Rh ((100) face, relative to atomic O gas, for O) | lab-measured | heat of adsorption 4.56 eV